Experimental results

formula & method & birefringence \\
\hline
NiO (at 590 nm, antiferromagnetic rhombohedral state, single domain) & experiment & 0.003 \\
ZnGeP2 (I-42d, chalcopyrite, approximate) & experiment & 0.04 \\